## Pr (4p1/2, for Pr)
Experimental results
core-level binding energy: 236.3 eV

## ZnS (film, S 2p3/2, relative to valence band maximum, for S)
Experimental results
core-level binding energy: 160.2 eV

## SiO2 (2p, approximate, for Si)
Experimental results
core-level binding energy: 103 eV

## Al (2p3/2, for Al)
Experimental results
core-level binding energy: 72.8 eV

## SiO2 (film, Si 2p, plasma CVD film from TEOS at 250 C, C 1s reference 285.0 eV, for Si)
Experimental results
core-level binding energy: 103.7 eV

## MnO2 (powder, δ, 2p3/2, for Mn)
Experimental results
core-level binding energy: 642.3 eV

## YBa2Cu3O6.5 (tetragonal, 5p1/2, relative to Fermi level, for Ba)
Experimental results
core-level binding energy: 16.2 eV

## TiO2 (film, O 1s, lattice oxygen, 4000 eV photons, not corrected for about 0.12 eV recoil shift, APTES-functionalised surface, for O, 298 K)
Experimental results
core-level binding energy: 530.7 eV

## CuAl0.99Eu0.01O2 (delafossite, Cu 2p3/2, C 1s at 284.6 eV, electrospun fibres, for Cu)
Experimental results
core-level binding energy: 933.4 eV

## CuFeO2 (delafossite, 2p3/2, for Fe)
Experimental results
core-level binding energy: 711.5 eV

## Be (1s, for Be)
Experimental results
core-level binding energy: 112 eV

## Ti (2p1/2, for Ti)
Experimental results
core-level binding energy: 461 eV

## GeO2 (3p1/2, for Ge)
Experimental results
core-level binding energy: 129 eV

## Eu (4d, for Eu)
Experimental results
core-level binding energy: 128.4 eV

## Na2CO3 (1s, for C)
Experimental results
core-level binding energy: 289.4 eV

## MoO3 (powder, α, orthorhombic, 3d5/2, for Mo, 298 K)
Experimental results
core-level binding energy: 232.88 eV